- KCl (300 K): volume thermal expansion coefficient (measured) 110.8 10⁻⁶/K
- PbTiO3 (313 to 713 K): volume thermal expansion coefficient (measured) -18 10⁻⁶/K
- Mg2SiO4 (γ, approximate high-temperature value): volume thermal expansion coefficient (measured) 26 10⁻⁶/K
- LiAlSi2O6 (spodumene, 297 to 1033 K): volume thermal expansion coefficient (measured) 22.2 10⁻⁶/K
- Bi (285 to 314 K): volume thermal expansion coefficient (measured) 40 10⁻⁶/K
- Ca2Al2SiO7 (gehlenite, 673 K): volume thermal expansion coefficient (measured) 25 10⁻⁶/K
- Sr0.5Sn2(PO4)3 (powder, NZP type, 298 to 1273 K): volume thermal expansion coefficient (measured) 16.88 10⁻⁶/K
- Na0.05Ca0.95Al1.95Si2.05O8 (plagioclase, 673 K): volume thermal expansion coefficient (measured) 12 10⁻⁶/K
- Ag (1100 K): volume thermal expansion coefficient (measured) 75 10⁻⁶/K
- SiO2 (coesite, 293 to 1273 K): volume thermal expansion coefficient (measured) 6.9 10⁻⁶/K
- Mg2SiO4 (Pnma, forsterite, 1000 K): volume thermal expansion coefficient (measured) 35.29 10⁻⁶/K
- Gd2Fe14B (P42/mnm, above Curie temperature (paramagnetic)): volume thermal expansion coefficient (measured) 39.9 10⁻⁶/K
- EuBa2Cu3O6.85 (powder, 93 to 173 K): volume thermal expansion coefficient (measured) 23.5 10⁻⁶/K
- LiI (195 to 273 K): volume thermal expansion coefficient (measured) 167 10⁻⁶/K
- Al6Si2O13 (mullite, 1073 K): volume thermal expansion coefficient (measured) 17 10⁻⁶/K
- (Mg0.4Fe0.6)2SiO4 (Fd-3m, spinel, in vacuum, from Grüneisen-theory fit to measured V/V0, 501 K): volume thermal expansion coefficient (measured) 23.4 10⁻⁶/K